Reported measurements

Researchers measured CaCO3 (R-3c, calcite, static, in the basal plane) and found that its static permittivity is 8.48.